{"formula": "Ta0.40W0.60 (Im-3m, A2 (bcc), low-temperature limit, calorimetric)", "source": "experimental", "Debye temperature [K]": 317}
{"formula": "SnO (P4/nmm)", "source": "experimental", "Debye temperature [K]": 245}